- SrI2 (298 K): formation enthalpy (experimental) -563.1 kJ/mol
- NaH3(SeO3)2 (298.15 K): formation enthalpy (experimental) -1316.6 kJ/mol
- SmOCl (298 K): formation enthalpy (experimental) -992 kJ/mol
- MgCu2 (Fd-3m, MgCu2 type (C15), 298 K): formation enthalpy (experimental) -33.9 kJ/mol
- PbO2 (tetragonal, 298 K): formation enthalpy (experimental) -274.5 kJ/mol
- Na2CO3 (298 K): formation enthalpy (experimental) -1131.7 kJ/mol
- Ba2CaUO6 (perovskite type, 298.15 K): formation enthalpy (experimental) -3295.8 kJ/mol
- FeAl2O4 (298 K): formation enthalpy (experimental) -1995.3 kJ/mol
- AlAs (298.15 K): formation enthalpy (experimental) -116.3 kJ/mol
- Ca(OH)2 (298 K): formation enthalpy (experimental) -983.2 kJ/mol
- WSi2 (tetragonal, 298 K): formation enthalpy (experimental) -92.1 kJ/mol
- Ti3Al (from fcc Al and alpha-Ti): formation enthalpy (experimental) -101.2 kJ/mol
- CsF (298 K): formation enthalpy (experimental) -531.3 kJ/mol
- Sn(OH)2 (precipitated, 298 K): formation enthalpy (experimental) -561.1 kJ/mol
- TaF5 (MoF5 type): formation enthalpy (experimental) -1904 kJ/mol
- Ca(OH)2 (P-3m1, portlandite, 298 K): formation enthalpy (experimental) -986 kJ/mol
- Ti5Si3 (hexagonal, 298 K): formation enthalpy (experimental) -579.5 kJ/mol
- Gd(NO3)3(H2O)6 (triclinic): formation enthalpy (experimental) -3038 kJ/mol
- MgSO3(H2O)3 (orthorhombic, 298 K): formation enthalpy (experimental) -1931.8 kJ/mol
- TlSe (α, 298.15 K): formation enthalpy (experimental) -61 kJ/mol
- LiClO4 (298 K): formation enthalpy (experimental) -382.2 kJ/mol
- Na2B4O7(H2O)10 (borax, 298.15 K): formation enthalpy (experimental) -6264 kJ/mol
- Ni(N3)2(H2O): formation enthalpy (experimental) 190 kJ/mol
- Cu3Sn (orthorhombic Cu3Ti type): formation enthalpy (experimental) -32.8 kJ/mol
- Pb3O4 (tetragonal, 298 K): formation enthalpy (experimental) -734.7 kJ/mol
- CaCO3 (R-3c, calcite): formation enthalpy (experimental) -1206.9 kJ/mol
- TaSi2 (298 K): formation enthalpy (experimental) -117 kJ/mol
- MgF2 (298 K): formation enthalpy (experimental) -1093.7 kJ/mol
- Li2O (298 K): formation enthalpy (experimental) -597.47 kJ/mol
- NpO2 (298.15 K): formation enthalpy (experimental) -1074 kJ/mol
- ZrF3: formation enthalpy (experimental) -1442 kJ/mol
- Fe2SiO4 (fayalite, 298 K): formation enthalpy (experimental) -1477 kJ/mol